Measured properties

Tl7.5Sn2.5Te6 (tetragonal) by measurement -> unit cell a = 8.84 Å, c = 13.06 Å
Zn4(OH)2Si2O7(H2O) (hemimorphite, orthorhombic) by measurement -> unit cell a = 8.37 Å, b = 10.72 Å, c = 5.12 Å
Cs2NaCrF6 (R-3m, Cs2NaCrF6 type) by measurement -> unit cell a = 6.24 Å, c = 30.33 Å
CeGa2 (P6/mmm, AlB2 type (C32)) by measurement -> unit cell a = 4.31 Å, c = 4.32 Å
KClO3 (monoclinic, room-temperature, 298 K) by measurement -> unit cell a = 4.65 Å, b = 5.58 Å
Nb74.7Sn25.3 (Pm-3n, polycrystal, β-W structure (A15), hot-pressed and annealed; nominal composition inferred from lattice parameter, 298 K) by measurement -> unit cell a = 5.29 Å
Y2(CO3)3(H2O)2 (orthorhombic) by measurement -> unit cell a = 6.08 Å, b = 9.17 Å, c = 15.12 Å
Pb14Sb30O5S54 (scainiite, monoclinic) by measurement -> unit cell c = 24.34 Å
Al2O3 (hexagonal) by measurement -> unit cell a = 4.76 Å, c = 13 Å
CaU(PO4)2(H2O)2 (P6222, ningyoite, pseudohexagonal cell, water content 1-2) by measurement -> unit cell a = 6.86 Å, c = 6.38 Å
TiC0.61 (Fm-3m, NaCl type) by measurement -> unit cell a = 4.31 Å
(O2)Mn2F9 by measurement -> unit cell a = 17.55 Å, b = 8.37 Å, c = 9.1 Å